Measured properties

Task: give the experimental result for Ge (probably density-of-states).
Answer: hole mass 0.3 m_e

Task: give the experimental result for InAs (heavy holes).
Answer: hole mass 0.35 m_e

Task: give the experimental result for Mg2Sn (Fm-3m, antifluorite).
Answer: hole mass 1.3 m_e

Task: give the experimental result for CdS (hexagonal, top valence band, in the basal plane).
Answer: hole mass 0.7 m_e